{"formula": "Pu6Co (I4/mcm, U6Mn type)", "source": "measured", "density [g/cm³]": 17}